Measured properties

As measured, RbF (Fm-3m, rock salt) is found to have an elastic constant C44 of 9.1 GPa. SnTe (cubic, 298 K) was studied experimentally, and its elastic constant C44 equals 11.72 GPa. As measured, RbI (Fm-3m, NaCl type, adiabatic, 298 K) is found to have an elastic constant C44 of 2.79 GPa. Pr (dhcp) was studied experimentally, and its elastic constant C44 equals 13.6 GPa. As measured, NaCl (Fm-3m, halite, 800 K) is found to have an elastic constant C44 of 10.98 GPa. As measured, GaAs (cubic, 298 K) is found to have an elastic constant C44 of 59.4 GPa. Mn0.61Zn0.35Fe2.04O4 (Fd-3m, spinel, 300 K) was studied experimentally, and its elastic constant C44 equals 102.7 GPa. AlN (hexagonal, 298 K) was studied experimentally, and its elastic constant C44 equals 118 GPa. NaAl(SO4)2(H2O)12 (298 K) was studied experimentally, and its elastic constant C44 equals 7.7 GPa. Cu0.9002Al0.0998 was studied experimentally, and its elastic constant C44 equals 76.6 GPa. Ni2MnGa (Fm-3m, L2_1) was studied experimentally, and its elastic constant C44 equals 103 GPa. As measured, MnO (400 K) is found to have an elastic constant C44 of 77.8 GPa. As measured, Si is found to have an elastic constant C44 of 79.5 GPa. Ta (773 K) was studied experimentally, and its elastic constant C44 equals 76.2 GPa. As measured, Hf is found to have an elastic constant C44 of 55.7 GPa. Cu (298 K) was studied experimentally, and its elastic constant C44 equals 75.3 GPa.